{"formula": "LuRhSn (P-62m, Fe2P type)", "source": "measured", "unit cell": "a = 7.529 Å, c = 3.646 Å"}